Measured properties

In the laboratory, Pd (200 K) shows a thermal conductivity of 75.5 W/(m K).
In the laboratory, UO2 (O/U 2.00, 5.3% porosity, 670 K) shows a thermal conductivity of 5.36 W/(m K).
In the laboratory, Ni (573 K) shows a thermal conductivity of 55.4 W/(m K).
According to lab measurements, U (high purity, 50 K) has a thermal conductivity of 18 W/(m K).
According to lab measurements, Pb (pure, 273 K) has a thermal conductivity of 34.7 W/(m K).
In the laboratory, C (diamond, type I, 77 K) shows a thermal conductivity of 3550 W/(m K).
According to lab measurements, Ar (solid, 50 K) has a thermal conductivity of 0.5 W/(m K).
According to lab measurements, HfN (100 K) has a thermal conductivity of 18.5 W/(m K).
In the laboratory, Fe (film, electroplated) shows a thermal conductivity of 79.5 W/(m K).
In the laboratory, MgAl2O4 (polycrystal, 773 K) shows a thermal conductivity of 9 W/(m K).
In the laboratory, BeAl2O4 (alexandrite, Cr-doped laser crystal) shows a thermal conductivity of 23 W/(m K).
According to lab measurements, Pb (pure, 273 K) has a thermal conductivity of 35 W/(m K).
In the laboratory, Mg2Si0.6Ge0.4 (polycrystal, p-type, nanograined, ball-milled and hot-pressed, 298 K) shows a thermal conductivity of 4.3 W/(m K).
According to lab measurements, Sb2Te3 (bulk, approximate, in the basal plane) has a thermal conductivity of 4 W/(m K).
According to lab measurements, CsBr has a thermal conductivity of 0.96 W/(m K).
In the laboratory, FeSi2 (thermoelectric material) shows a thermal conductivity of 12 W/(m K).